Zn (pure crystalline metal) was studied experimentally, and its superconducting temperature equals 0.85 K.
As measured, InPd (B2) is found to have a superconducting temperature of 0.7 K.
As measured, Bi2Sr2Ca2Cu3O10 (highest value, nominal oxygen content) is found to have a superconducting temperature of 110 K.
Cs2RbC60 (approximate value) was studied experimentally, and its superconducting temperature equals 33 K.